compound & method & density [g/cm³] \\
\hline
YVO4 (tetragonal) & experiment & 4.23 \\
Gd2SiO5 (Ce-activated scintillator) & experiment & 6.71 \\
Eu3In2P4 (orthorhombic, calculated from X-ray cell, 90 K) & experiment & 5.836 \\
FeB2P2O7(OH)5 (monoclinic, calculated from X-ray cell) & experiment & 2.808 \\
SiO2 (low quartz, theoretical density) & experiment & 2.65 \\
BeAl2O4 (Pnma, chrysoberyl) & experiment & 3.708 \\
LiAlSi2O6 (γ-spodumene (β-quartz type), flux grown, slightly silica-deficient, 0.4-0.5 wt.% V) & experiment & 2.39 \\
RbCr(SO4)2(H2O)12 (Pa-3, alum) & experiment & 1.95 \\
Ga2O3 & experiment & 5.9 \\
CaMnSi2O6 (johannsenite) & experiment & 3.52 \\
SnS (288 to 298 K) & experiment & 5.08 \\
V & experiment & 6.06 \\
MnAl(PO4)(OH)2(H2O) (eosphorite, calculated from cell) & experiment & 3.12 \\
MnO2 (P42/mnm, pyrolusite (β), well-formed crystals (polianite)) & experiment & 5.06 \\
Si (nominal density) & experiment & 2.33 \\
Cu2HgSnS4 (I-42m, stannite, 300 K) & experiment & 5.646 \\
Gd2O2S (Pr, Ce, F-doped scintillator) & experiment & 7.3 \\
Na3AlF6 (P21/c, cryolite, calculated from unit cell) & experiment & 2.963 \\
ZnO (P63mc, wurtzite) & experiment & 5.665 \\
AuSn2 (specific gravity of alloy at this composition, 296.9 K) & experiment & 10.168 \\
MoB4 (hexagonal, theoretical density) & experiment & 6.18 \\
Sm2O3 & experiment & 7.68 \\
PbS (Fm-3m, galena, calculated from X-ray cell) & experiment & 7.57 \\
LaB6 (cubic, theoretical density) & experiment & 4.71 \\